Experimental results

## NaAl3Si3O10(OH)2 (paragonite, approximate, natural mineral)
Experimental results
density: 2.9 g/cm³

## Ca3N2 (β, pseudohexagonal, theoretical (X-ray) density)
Experimental results
density: 2.7 g/cm³

## AgSbS2 (Cc, miargyrite)
Experimental results
density: 5.2 g/cm³

## Ce2(SeO4)3 (orthorhombic)
Experimental results
density: 4.5 g/cm³

## PbSO4 (Pnma, anglesite, 298 K)
Experimental results
density: 6.3 g/cm³

## SrFe8Al4O19 (powder, M-type hexaferrite)
Experimental results
density: 4.8 g/cm³

## In0.47Ga0.53As
Experimental results
density: 5.5 g/cm³

## Ca2Al2Si3O10(OH)2 (prehnite, natural mineral, minor Fe)
Experimental results
density: 2.9 g/cm³

## Cu6SnWS8 (kiddcreekite, calculated from X-ray cell)
Experimental results
density: 4.9 g/cm³

## Na2HAsO4(H2O)7 (printed as specific gravity)
Experimental results
density: 1.9 g/cm³

## Sb2S3 (stibnite, 298 K)
Experimental results
density: 4.6 g/cm³

## Cu2(AsO4)(OH) (olivenite, natural mineral, specific gravity)
Experimental results
density: 4.5 g/cm³

## Y (P63/mmc, α)
Experimental results
density: 4.5 g/cm³

## Po
Experimental results
density: 9.1 g/cm³

## Ca2Fe2O5 (Pnma, X-ray density)
Experimental results
density: 4 g/cm³

## Al(OH)3 (gibbsite, specific gravity)
Experimental results
density: 2.4 g/cm³